composition	density (measured) [g/cm³]
Hg3S2ClI (radtkeite, orthorhombic, directly measured)	7
Al2O3 (trigonal, approximate theoretical density)	4
Mo0.233Nb0.767 (298 K)	8.968
Zr6CoAl2 (P-62m, powder, β1-K2UF6 type, X-ray density)	6.08
K4Si4Te10 (orthorhombic)	3.79
Pb3MgNb2O9 (unpoled, 296 K)	7.8
NaCl (Fm-3m, halite, specific gravity relative to water)	2.2
Al (approximate value, 298 K)	2.7
HfC	12.76
Ba14InP11 (tetragonal, from X-ray cell)	4.711
PbSO4 (Pnma, anglesite)	6.36
SiO2 (P63/mmc, high (β) tridymite, high-temperature polymorph)	2.17